Values from experiment

Sm (4s, for Sm) | lab-measured | core-level binding energy 347 eV
MnSe (Se 3d, for Se) | lab-measured | core-level binding energy 54.6 eV
TiO (2p1/2, for Ti) | lab-measured | core-level binding energy 460.2 eV
(ZnGe)0.94Ga0.12N2 (film, 3d, overlaps N 2p, no charge correction, adventitious C 1s at 285.8 eV, for Zn) | lab-measured | core-level binding energy 11.3 eV
ZnO (1s, C 1s reference 285.0 eV, for O) | lab-measured | core-level binding energy 530.3 eV
RuO2 (powder, 3d5/2, for Ru) | lab-measured | core-level binding energy 280.7 eV
AlF1.7(OH)1.3(H2O)1 (powder, pyrochlore, O 1s, main component, charge reference C 1s 285 eV, for O) | lab-measured | core-level binding energy 532.8 eV
Co (3p1/2, for Co) | lab-measured | core-level binding energy 58.9 eV
KI (4d5/2, for I) | lab-measured | core-level binding energy 49.6 eV
Ce (N4,5, for Ce) | lab-measured | core-level binding energy 111 eV
Ra (5s, for Ra) | lab-measured | core-level binding energy 254 eV
Nd2O3 (3d5/2, for Nd) | lab-measured | core-level binding energy 981 eV
GaN (3d, for Ga) | lab-measured | core-level binding energy 19.5 eV
Pt (4d5/2, for Pt) | lab-measured | core-level binding energy 314.5 eV
MgO (2p, for Mg) | lab-measured | core-level binding energy 50.3 eV
NaNO2 (N 1s, referenced to Pt 4f7/2 = 71.1 eV, for N) | lab-measured | core-level binding energy 403.3 eV
Tb (4p3/2, for Tb) | lab-measured | core-level binding energy 286 eV
Bi1.1Fe0.9O3 (R3c, ceramic, 2p1/2, Fe3+, for Fe) | lab-measured | core-level binding energy 725.1 eV
K2NaPdF6 (1s, lower of two lines, for F) | lab-measured | core-level binding energy 684.6 eV
Ni (2s, for Ni) | lab-measured | core-level binding energy 1008.6 eV
Ba3Pt4Al4 (4f7/2, for Pt) | lab-measured | core-level binding energy 70.9 eV
FeAsS (powder, arsenopyrite, As-Fe component, line not stated; surface oxidised at pH 11, for As) | lab-measured | core-level binding energy 41.07 eV
Zr0.82Y0.18O1.91 (film, cubic, 3d3/2, Y2O3-stabilised ZrO2, fired at 1000 C, for Zr) | lab-measured | core-level binding energy 184.6 eV
Yb2Ti2O7 (4d5/2, for Yb) | lab-measured | core-level binding energy 186.4 eV
W (4p3/2, for W) | lab-measured | core-level binding energy 423.7 eV
C3N4 (powder, graphitic, N 1s, two-coordinate N in C-N=C, nanosheets, for N) | lab-measured | core-level binding energy 398.7 eV
LiNi0.75Co0.15Mn0.1O2 (R-3m, 2p3/2, Mn4+, for Mn) | lab-measured | core-level binding energy 642.2 eV
Cd (3p3/2, for Cd) | lab-measured | core-level binding energy 617 eV
Mg3Au (2p, for Mg) | lab-measured | core-level binding energy 49.4 eV
MgBr2(H2O)6 (Mg 1s, for Mg) | lab-measured | core-level binding energy 1305.3 eV
Sc (3s, relative to vacuum level (work function added), for Sc) | lab-measured | core-level binding energy 54.64 eV
Na2Al2O4 (2p, C 1s at 284.8 eV, for Al) | lab-measured | core-level binding energy 73.4 eV